KGd(WO4)2 is known to have a band gap of 4.3 eV. The band gap of OsW is 0 eV, as it is metallic.